| compound | density [g/cm³], experimental |
|---|---|
| SiO2 (amorphous, synthetic silica glass, initial density) | 2.2 |
| Ti2GeC (P63/mmc, theoretical density from lattice parameters) | 5.68 |
| CsBr (cubic, 160 K) | 4.5194 |
| GdS | 7.26 |
| Mg3Si2O5(OH)4 (orthochrysotile 2Orcl, calculated from X-ray cell) | 2.57 |
| Si3N4 (ceramic, pressureless sintered) | 3.2 |
| HgI2 (red α, tetragonal) | 6.36 |
| Y2O3 (monoclinic) | 5.43 |